{"formula": "CuInSe2 (film, near-conduction-band trap, attributed to divacancy, optical threshold, for Se-Cu divacancy)", "source": "experimental", "defect level above the valence band [eV]": 0.87}
{"formula": "Ge (acceptor, for Co, 300 K)", "source": "experimental", "defect level above the valence band [eV]": 0.25}
{"formula": "Si (acceptor, X centre (acceptor-carbon complex), for Al-C complex)", "source": "experimental", "defect level above the valence band [eV]": 0.056}
{"formula": "Ge (acceptor, 0/-, substitutional, for Ag)", "source": "experimental", "defect level above the valence band [eV]": 0.1}
{"formula": "Si (acceptor, for Al)", "source": "experimental", "defect level above the valence band [eV]": 0.067}
{"formula": "Si (metastable defect, for interstitial Fe-substitutional Ga pair)", "source": "experimental", "defect level above the valence band [eV]": 0.14}
{"formula": "CdTe (acceptor, singly charged V_Cd-, for Cd vacancy)", "source": "experimental", "defect level above the valence band [eV]": 0.06}
{"formula": "GaN (film, donor level of C on N site, p-type, for C)", "source": "experimental", "defect level above the valence band [eV]": 0.29}
{"formula": "Si (double donor, interstitial, activation energy, for V)", "source": "experimental", "defect level above the valence band [eV]": 0.32}
{"formula": "GaP (acceptor, Ga site, for Co)", "source": "experimental", "defect level above the valence band [eV]": 0.41}
{"formula": "Ga2O3 (C2/m, β, acceptor (0/-), level assumed equal to activation energy, for Mg)", "source": "experimental", "defect level above the valence band [eV]": 1.1}
{"formula": "Ge (second acceptor level, for Zn)", "source": "experimental", "defect level above the valence band [eV]": 0.09}
{"formula": "Si (donor-acceptor pair, for Ir substitutional-Ir interstitial pair)", "source": "experimental", "defect level above the valence band [eV]": 0.14}
{"formula": "SiC (P63mc, 6H, shallow acceptor, hexagonal site (h), for Al)", "source": "experimental", "defect level above the valence band [eV]": 0.239}
{"formula": "Si (for ZnMn pair)", "source": "experimental", "defect level above the valence band [eV]": 0.18}
{"formula": "GaN (film, acceptor level of C on N site, p-type Mg-doped, for C)", "source": "experimental", "defect level above the valence band [eV]": 0.88}
{"formula": "Ge (acceptor, substitutional, for In)", "source": "experimental", "defect level above the valence band [eV]": 0.011}
{"formula": "Si (for AgHx complex)", "source": "experimental", "defect level above the valence band [eV]": 0.38}
{"formula": "Si (acceptor, approximate, for B)", "source": "experimental", "defect level above the valence band [eV]": 0.05}
{"formula": "C (diamond, acceptor, moderate doping, for B)", "source": "experimental", "defect level above the valence band [eV]": 0.37}
{"formula": "C (diamond, acceptor, substitutional, low doping, for B)", "source": "experimental", "defect level above the valence band [eV]": 0.37}
{"formula": "GaAs (acceptor, approximate, for Ge)", "source": "experimental", "defect level above the valence band [eV]": 0.04}
{"formula": "CdTe (acceptor, singly ionised V_Cd-, for Cd vacancy)", "source": "experimental", "defect level above the valence band [eV]": 0.06}
{"formula": "Si (hole trap, from Arrhenius plot, for Pt)", "source": "experimental", "defect level above the valence band [eV]": 0.36}